- MnCO3 (rhodochrosite, specific gravity): density (lab-measured) 3.7 g/cm³
- ZnS (P63mc, 2H): density (lab-measured) 4.1 g/cm³
- Mo (given as specific gravity, 293 K): density (lab-measured) 10 g/cm³
- CaAl12O19 (P63/mmc, magnetoplumbite): density (lab-measured) 3.8 g/cm³
- NaAlSi3O8 (analbite (triclinic, disordered), 293 K): density (lab-measured) 2.6 g/cm³
- Mg2MnCl6(H2O)12 (P-3): density (lab-measured) 1.8 g/cm³
- Yb6Cl13 (C2/c): density (lab-measured) 5.3 g/cm³
- Al7O3(BO3)(SiO4)3 (dumortierite): density (lab-measured) 3.4 g/cm³